- TiO2 (double donor, second ionization (+/2+), thermal ionization enthalpy, derived from V-doped and pure samples, for O vacancy): defect level below the conduction band (measured) 92 kJ/mol